Measured properties

As measured, PrP (Fm-3m, NaCl type, for Pr) is found to have an effective paramagnetic moment of 3.77 μB.

La0.5Sr1.5CoO4 (powder, K2NiF4 type, Curie-Weiss fit above 600 K, for Co) was studied experimentally, and its effective paramagnetic moment equals 3.51 μB.

As measured, UAuPt4 (F-43m, polycrystal, AuBe5 type, Curie-Weiss fit above 150 K, for U) is found to have an effective paramagnetic moment of 3.2 μB.

As measured, PdF2 (for Pd) is found to have an effective paramagnetic moment of 2.9 μB.

As measured, MgFe4(SO4)6(OH)2(H2O)20 (magnesiocopiapite, single-temperature value near room temperature, lowered by antiferromagnetic coupling, for Fe) is found to have an effective paramagnetic moment of 4.7 μB.

Ni (for Ni, 773 to 1123 K) was studied experimentally, and its effective paramagnetic moment equals 1.61 μB.

DyAlO3 (powder, Curie-Weiss fit above 625 K, for Dy) was studied experimentally, and its effective paramagnetic moment equals 11.08 μB.

K3Cr(NCS)6(H2O)4 (for Cr, 300 K) was studied experimentally, and its effective paramagnetic moment equals 3.79 μB.

As measured, GdAlO3 (powder, Curie-Weiss fit below 370 K, for Gd) is found to have an effective paramagnetic moment of 7.78 μB.

NpAl2 (Fd-3m, MgCu2 type, for Np) was studied experimentally, and its effective paramagnetic moment equals 2.3 μB.

As measured, Gd (α, paramagnetic state, for Gd, 298 K) is found to have an effective paramagnetic moment of 7.98 μB.

As measured, Ni0.9139Cu0.0777Si0.0084 (fcc, modified Curie-Weiss fit with Pauli term, for Ni) is found to have an effective paramagnetic moment of 1.363 μB.

As measured, Yb0.85Sc0.15CuAl (P-62m, Fe2P type, high-temperature Curie-Weiss fit, up to 1000 K, for Yb) is found to have an effective paramagnetic moment of 4.3 μB.

CrCl2 (fit above 225 K, for Cr) was studied experimentally, and its effective paramagnetic moment equals 4.88 μB.

DyCd (Pm-3m, CsCl type, sample with excess rare earth, for Dy) was studied experimentally, and its effective paramagnetic moment equals 9.5 μB.

As measured, KCr(SO4)2 (for Cr, 290 to 675 K) is found to have an effective paramagnetic moment of 3.91 μB.

Er2(SO4)3(H2O)8 (mean moment at 300 K, for Er, 300 K) was studied experimentally, and its effective paramagnetic moment equals 9.436 μB.

As measured, UIr (for U) is found to have an effective paramagnetic moment of 2.4 μB.

As measured, Co(N2H4)2SO3(H2O) (for Co) is found to have an effective paramagnetic moment of 4.31 μB.

Tb0.6Dy0.4Al2 (average over both rare earths) was studied experimentally, and its effective paramagnetic moment equals 10.3 μB.

Cs2CoCl4 (for Co, 80 K) was studied experimentally, and its effective paramagnetic moment equals 4.5 μB.

GdBi (Fm-3m, for Gd) was studied experimentally, and its effective paramagnetic moment equals 8.3 μB.

BiMnO3 (perovskite, for Mn) was studied experimentally, and its effective paramagnetic moment equals 5 μB.

As measured, K3NiF6 (cubic, α-K3FeF6 type, for Ni, 294 K) is found to have an effective paramagnetic moment of 2.54 μB.

Tm2(SO4)3 (fit with temperature-independent term, for Tm, 293 to 673 K) was studied experimentally, and its effective paramagnetic moment equals 7.6 μB.

Fe (approximate, from well above Curie temperature, for Fe) was studied experimentally, and its effective paramagnetic moment equals 3.5 μB.

Nd2O2S (for Nd, 298 K) was studied experimentally, and its effective paramagnetic moment equals 3.48 μB.

As measured, CrO4(NH3)3 (for Cr) is found to have an effective paramagnetic moment of 2.94 μB.

HoRh2Si2 (average over Ho1-xYxRh2Si2 series, nearly independent of x, for Ho) was studied experimentally, and its effective paramagnetic moment equals 10.6 μB.

CrHPO3(H2O) (high-spin Cr(II), for Cr, 298 K) was studied experimentally, and its effective paramagnetic moment equals 4.82 μB.

As measured, YbAu2 (for Yb) is found to have an effective paramagnetic moment of 4.5 μB.

NdCo2B2 (for Nd) was studied experimentally, and its effective paramagnetic moment equals 3.27 μB.